Experimental results

[measured] FeS (troilite, α): formation enthalpy = -24 kcal/mol
[measured] MgCr2O4 (298 K): formation enthalpy = -426.3 kcal/mol
[measured] Sr(OH)2: formation enthalpy = -217 kcal/mol
[measured] UO2.67 (298 K): formation enthalpy = -284.5 kcal/mol
[measured] KF (298 K): formation enthalpy = -134.1 kcal/mol
[measured] Lu(BrO3)3(H2O)9 (298 K): formation enthalpy = -833.8 kcal/mol
[measured] Na2WO4 (298 K): formation enthalpy = -369 kcal/mol
[measured] ThO2 (face-centered cubic, 298 K): formation enthalpy = -293.2 kcal/mol
[measured] BaO (Fm-3m, rock salt): formation enthalpy = -133 kcal/mol
[measured] Li2SO4 (298 K): formation enthalpy = -334.2 kcal/mol
[measured] VBr2 (298 K): formation enthalpy = -83 kcal/mol
[measured] BaZrO3 (298 K): formation enthalpy = -423.2 kcal/mol